BaIrO₃ is characterized by a band gap of about 0.15 eV. CaIr₂ is a metal, with no band gap.